compound, source, core-level binding energy [eV]
"Si32.1C12.8N55.1 (film, 1s, component tentatively assigned to C=N, mixed crystalline and amorphous film, for N)", measured, 399.8
"KNCSe (3p3/2, for Se)", measured, 159.3